compound	refractive index (lab-measured)
KH2PO4 (at 577 nm, tetragonal, along c, 473 K)	1.5
Rh (at 427.5 nm)	1.6
AgGaS2 (at 633 nm, tetragonal (-42m), along c)	2.5
CaV2P2O10(H2O)5 (at 589 nm, sincosite, along c)	1.7
Au (at 488 nm)	0.99
Zr (film, about 630 nm implied by the tabulated k and absorptivity)	2.1
Fe4Al2(CO3)(OH)12(H2O)3 (at 589 nm, caresite, along c)	1.6
NaHSO4 (at 589 nm, triclinic, middle principal value)	1.5
NaCl (at 750 nm)	1.5
ZnSe (ceramic, at 587.6 nm, 293 K)	2.6
KHSO4 (at 589 nm, mercallite)	1.5
YF3 (film, at 1000 nm)	1.5
Na6Ca(CO3)(AlSiO4)6(H2O)2 (at 589 nm, cancrinite, single listed index)	1.5
CaCO3 (R-3c, at 434 nm, calcite, in the basal plane)	1.7
CaMg(H2O)4Fe(OH)(PO4)2 (Pcca, at 589 nm, segelerite, greatest principal value)	1.6
GaN (at 4000 nm, hexagonal, in the basal plane, 298 K)	2.3
InP (at 1060 nm)	3.3
Ca2OBr2(H2O)3 (at 589 nm, middle principal value)	1.6
Na2ZrSi3O9(H2O)2 (at 589 nm, catapleiite, greatest principal value)	1.6
SnO2 (mean index, rounded)	2
Ti (at 580 nm)	2.6
Al6Si2O13 (at 589 nm, mullite, greatest principal value)	1.7
Na0.75Al0.75Si2.25O6(H2O) (at 589 nm, analcime, synthetic, mean index)	1.5
MgSO4(H2O)7 (at 718 nm, greatest principal value, 293 K)	1.5